composition, source, static permittivity
(Na0.475K0.475Li0.05NbO3)0.98(Bi0.48Na0.48Ba0.04TiO3)0.02 (at 1 kHz), lab-measured, 702
AgBr (at 55 GHz), lab-measured, 11.5
"BaTiO3 (approximate value, 298 K)", lab-measured, 1700
GaAs (zincblende), lab-measured, 13.2